Values from experiment

- Si (donor, for Mn): defect level below the conduction band (measured) 0.43 eV
- Si (donor, rounded value given jointly for P, As and Sb, for P): defect level below the conduction band (measured) 0.05 eV